Values from experiment

composition & method & reflectance [%] \\
\hline
Pt (film, at 1500 nm, freshly evaporated) & experiment & 82 \\
Au (film, at 600 nm, freshly evaporated mirror coating) & experiment & 92 \\
Ag (film, at 251 nm, chemically deposited) & experiment & 34 \\
CoAsS (at 540 nm, cobaltite) & experiment & 50 \\